{"formula": "Ti (commercial purity, 298 K)", "source": "experimental", "linear thermal expansion coefficient [10⁻⁶/K]": 8.5}
{"formula": "KY(WO4)2 (C2/c, along p)", "source": "experimental", "linear thermal expansion coefficient [10⁻⁶/K]": 1.9}
{"formula": "ZrO2 (solidified from the melt, along parallel to long crystal axis)", "source": "experimental", "linear thermal expansion coefficient [10⁻⁶/K]": 8.1}
{"formula": "Tl (along c, 4 K)", "source": "experimental", "linear thermal expansion coefficient [10⁻⁶/K]": 2.4}
{"formula": "ZnFe2O4 (298 K)", "source": "experimental", "linear thermal expansion coefficient [10⁻⁶/K]": 8.3}
{"formula": "Er (in the basal plane, 293 K)", "source": "experimental", "linear thermal expansion coefficient [10⁻⁶/K]": 6}
{"formula": "CaO (ceramic, not stated whether mean up to T, 773 K)", "source": "experimental", "linear thermal expansion coefficient [10⁻⁶/K]": 11}
{"formula": "Y (mean coefficient)", "source": "experimental", "linear thermal expansion coefficient [10⁻⁶/K]": 11}
{"formula": "Co (hexagonal, measured at 60 C, reduced to room temperature, along c, 298 K)", "source": "experimental", "linear thermal expansion coefficient [10⁻⁶/K]": 15}
{"formula": "Ag (Fm-3m, fcc, 293 to 373 K)", "source": "experimental", "linear thermal expansion coefficient [10⁻⁶/K]": 20}
{"formula": "HfB2 (ceramic, mean up to the stated temperature)", "source": "experimental", "linear thermal expansion coefficient [10⁻⁶/K]": 5.3}
{"formula": "Pu (α, along c, 294 to 377 K)", "source": "experimental", "linear thermal expansion coefficient [10⁻⁶/K]": 29}
{"formula": "B4NH (film, film on Si, 293 to 543 K)", "source": "experimental", "linear thermal expansion coefficient [10⁻⁶/K]": 2.2}
{"formula": "Cu (80 K)", "source": "experimental", "linear thermal expansion coefficient [10⁻⁶/K]": 8.2}
{"formula": "SiC (ceramic, hot pressed, typical of literature values, 293 to 1273 K)", "source": "experimental", "linear thermal expansion coefficient [10⁻⁶/K]": 4.5}
{"formula": "HfC (ceramic, mean up to the given temperature)", "source": "experimental", "linear thermal expansion coefficient [10⁻⁶/K]": 6.3}